Values from experiment

Experiments find that BaFe12O19 (P63/mmc, ceramic, M-type hexaferrite) has a unit cell of a = 5.868 Å, c = 23.106 Å. Experiment gives Ga3Gd5 (I4/mcm, Cr5B3 type) a unit cell of a = 7.726 Å, c = 14.17 Å. Experiments find that LiCd0.5Ti1.5O4 (spinel) has a unit cell of a = 8.52 Å. Experiments find that H3V2(PO4)3 (powder, NASICON) has a unit cell of a = 8.57 Å, c = 22.48 Å. Experiment gives NaAl(AsO4)F (durangite) a unit cell of a = 6.54 Å, b = 8.48 Å, c = 7.31 Å. Experiments find that Tm (P63/mmc, hcp, 298 K) has a unit cell of a = 3.543 Å, c = 5.571 Å. Experiments find that K2NiP2 has a unit cell of a = 6.43 Å, b = 13.65 Å, c = 5.644 Å. Experiments find that BaFe1.39Cr0.61As2 (I4/mmm, powder, ThCr2Si2 type, tetragonal, 298 K) has a unit cell of a = 3.97 Å, c = 13.24 Å. Experiments find that NiTe2 (P-3m1, CdI2 type) has a unit cell of c = 5.26 Å. Experiments find that Mg2Al3(AlSi5O18) (low cordierite, orthorhombic) has a unit cell of a = 9.721 Å, b = 17.062 Å, c = 9.339 Å. Experiment gives Y5Co5Ga (Y5Co5Ga type) a unit cell of a = 4.123 Å, b = 10.289 Å, c = 20.539 Å. Experiments find that Am2O3 (P-3m1, hexagonal La2O3 type) has a unit cell of a = 3.817 Å, c = 5.971 Å.